Reported measurements

## OsCl3
Experimental results
formation enthalpy: -190 kJ/mol

## WO3 (ReO3 type)
Experimental results
formation enthalpy: -843 kJ/mol

## CuCl
Experimental results
formation enthalpy: -137.24 kJ/mol

## KAlSi3O8 (microcline, 298 K)
Experimental results
formation enthalpy: -3799 kJ/mol

## NH4NO2 (solid, 298 K)
Experimental results
formation enthalpy: -264 kJ/mol

## NaI (298 K)
Experimental results
formation enthalpy: -289.55 kJ/mol

## Mg2Sn (Fm-3m, fluorite type, from Mg and grey Sn)
Experimental results
formation enthalpy: -74 kJ/mol

## Sn (Fd-3m, grey, 298 K)
Experimental results
formation enthalpy: -2.1 kJ/mol

## MgSeO3 (amorphous, 298 K)
Experimental results
formation enthalpy: -892.22 kJ/mol

## NH4NO3 (solid)
Experimental results
formation enthalpy: -365.2 kJ/mol

## CoF3 (298 K)
Experimental results
formation enthalpy: -790 kJ/mol

## AlF3 (alpha, 298 K)
Experimental results
formation enthalpy: -1505 kJ/mol

## CaZrO3 (298 K)
Experimental results
formation enthalpy: -1766.9 kJ/mol

## TaBr5 (orthorhombic, 298 K)
Experimental results
formation enthalpy: -598.3 kJ/mol

## NH4I (cubic, 298 K)
Experimental results
formation enthalpy: -202 kJ/mol

## MgF2 (rutile, 298 K)
Experimental results
formation enthalpy: -1124.2 kJ/mol

## MnS
Experimental results
formation enthalpy: -194.1 kJ/mol

## Ga2Se3
Experimental results
formation enthalpy: -406 kJ/mol

## Y5Pb3
Experimental results
formation enthalpy: -535.2 kJ/mol

## HgO (orthorhombic, 298 K)
Experimental results
formation enthalpy: -90.8 kJ/mol

## K2Se (Fm-3m, CaF2 structure (C1), 298 K)
Experimental results
formation enthalpy: -373 kJ/mol

## VC0.8 (298 K)
Experimental results
formation enthalpy: -102.51 kJ/mol

## UIn3 (Pm-3m, AuCu3 type, 298 K)
Experimental results
formation enthalpy: -63.7 kJ/mol

## CaAl2Si2O8 (298 K)
Experimental results
formation enthalpy: -4222.5 kJ/mol